{"formula": "Na3Zr1.833Si1.333P1.677O12 (powder, rhombohedral NASICON, 293 K)", "source": "measured", "unit cell": "a = 9 Å, c = 22.96 Å"}
{"formula": "ZnAl2O4 (Fd-3m, spinel)", "source": "measured", "unit cell": "a = 8.06 Å"}
{"formula": "ZnS (P63mc, wurtzite)", "source": "measured", "unit cell": "a = 3.82 Å, c = 6.25 Å"}
{"formula": "SiO2 (low-tridymite)", "source": "measured", "unit cell": "a = 9.98 Å, b = 17.26 Å, c = 8.18 Å"}